compound, source, electronic permittivity
"GaP0.06As0.94 (n below 1e16 cm-3, 300 K)", lab-measured, 10.76
NaCl, lab-measured, 2.3
TlBr, lab-measured, 5.4
GaP0.125As0.875 (300 K), lab-measured, 10.46